Researchers measured K (tI4, Sn type, to oC16, 298 K) and found that its transition pressure is 96 GPa.
When Fe(IO3)3 (first isostructural transition) is measured, the transition pressure is 2 GPa.
Researchers measured AlP (F-43m, zincblende, to NiAs structure, pressure increasing, no pressure medium) and found that its transition pressure is 14.2 GPa.
When Lu (hR3 (Sm type), to hP4 (La type), 298 K) is measured, the transition pressure is 45 GPa.